Values from experiment

In the laboratory, Ba2Ti9O20 (P-1, triclinic, calculated from crystal data) shows a density of 4.61 g/cm³. According to lab measurements, Ir (fcc, marked uncertain, 298 K) has a density of 22.42 g/cm³. According to lab measurements, Ta (fiber or wire, from specific gravity) has a density of 16.6 g/cm³. According to lab measurements, K3NaFeCl6 (rinneite) has a density of 2.347 g/cm³. In the laboratory, CaB2Si2O8 (danburite, 298 K) shows a density of 2.99 g/cm³. In the laboratory, LiNbO3 (point group 3m) shows a density of 4.7 g/cm³. According to lab measurements, H2O (ice, 250 K) has a density of 0.92 g/cm³. According to lab measurements, U (approximate, 293 K) has a density of 18.95 g/cm³. According to lab measurements, Na2B4O7(H2O)10 (borax, from specific gravity) has a density of 1.7 g/cm³. According to lab measurements, FeS2 (Pnnm, marcasite, from specific gravity) has a density of 4.89 g/cm³. In the laboratory, Mo5Si3 shows a density of 8.24 g/cm³. According to lab measurements, CoCl2 (hexagonal, 298 K) has a density of 3.356 g/cm³. According to lab measurements, Pb(Ho0.5Nb0.5)O3 (perovskite-type) has a density of 8.973 g/cm³. According to lab measurements, ThS2 (orthorhombic) has a density of 7.3 g/cm³. According to lab measurements, Sn (cubic, 293 K) has a density of 5.769 g/cm³. According to lab measurements, ICl3 has a density of 3.2 g/cm³. In the laboratory, ThO2 (face-centred cubic) shows a density of 10 g/cm³. In the laboratory, Nb (293 K) shows a density of 8.586 g/cm³. In the laboratory, K2BaSnS4 (trigonal, calculated from X-ray cell, 153 K) shows a density of 3.295 g/cm³. According to lab measurements, Mo2B5 (theoretical density from lattice) has a density of 7.45 g/cm³. According to lab measurements, CsAl(SO4)2(H2O)12 (cubic, 298 K) has a density of 1.999 g/cm³. According to lab measurements, HBO2 has a density of 2.49 g/cm³. In the laboratory, Sm2(SO4)3(H2O)8 (monoclinic) shows a density of 2.93 g/cm³. According to lab measurements, UO2(NO3)2(H2O)6 (rhombic) has a density of 2.807 g/cm³.